[experimental] K3NaFeCl6 (rinneite): density = 2.3 g/cm³
[experimental] Sb4O5Cl2: density = 5 g/cm³
[experimental] CaBr2 (298 K): density = 3.4 g/cm³
[experimental] Cd (P63/mmc, hcp, 293 K): density = 8.6 g/cm³
[experimental] BaF2 (Ce-doped scintillator): density = 4.9 g/cm³
[experimental] Ge3N4 (298 K): density = 5.2 g/cm³
[experimental] LuBr3 (given as specific gravity): density = 5.2 g/cm³
[experimental] MgB6O10(H2O)5 (Pbca, orthorhombic, aksaite, X-ray density): density = 2 g/cm³
[experimental] K2CrO4 (tarapacaite): density = 2.7 g/cm³
[experimental] PbO (P4/nmm, red, tetragonal (litharge), 303 K): density = 9.3 g/cm³
[experimental] FeSO4(H2O)7 (melanterite, specific gravity): density = 1.9 g/cm³
[experimental] Sb2O3 (orthorhombic (valentinite), 298 K): density = 5.7 g/cm³
[experimental] Re7B3 (hexagonal, theoretical density): density = 19 g/cm³
[experimental] Te (hexagonal-rhombohedral, 293 K): density = 6.2 g/cm³
[experimental] Na3AlF6 (cryolite, monoclinic): density = 2.9 g/cm³
[experimental] AlF(OH)2 (P21/c, zharchikhite, measured specific gravity): density = 2.8 g/cm³
[experimental] Li2GeO3 (294 K): density = 3.5 g/cm³
[experimental] Na2O2 (hexagonal): density = 2.6 g/cm³
[experimental] GaPO4 (orthorhombic (pseudotetragonal), metastable modification): density = 3.3 g/cm³
[experimental] Co2Si (273 K): density = 7.3 g/cm³
[experimental] Er (P63/mmc, hcp, 293 K): density = 9 g/cm³
[experimental] CaAl2SiO6 (298 K): density = 3.4 g/cm³
[experimental] FeBr2 (P-3m1, C6): density = 4.6 g/cm³
[experimental] CaSO4(H2O)2 (gypsum, mineral specific gravity): density = 2.3 g/cm³